Reported measurements

NH4Br (cubic, 300 K) was studied experimentally, and its density equals 2.4314 g/cm³.